- YB4 (tetragonal): unit cell (measured) a = 7.09 Å, c = 4.01 Å
- SrB6: unit cell (measured) a = 4.198 Å
- Os (hexagonal): unit cell (measured) a = 2.75 Å, c = 4.319 Å
- Cd(OH)2 (powder, α): unit cell (measured) a = 3.36 Å
- YbCH0.5 (Fm-3m, fcc, NaCl type, composition limits not known): unit cell (measured) a = 4.974 Å
- Ca4Al6Si6O24CO3 (meionite, 298 K): unit cell (measured) a = 12.174 Å
- Al2(SO4)3(H2O)17 (alunogen): unit cell (measured) a = 7.42 Å, b = 26.97 Å, c = 6.062 Å
- Ti2.27Ru2.5Ir2.5B2.73 (P4/mbm, 298 K): unit cell (measured) a = 9.149 Å, c = 2.928 Å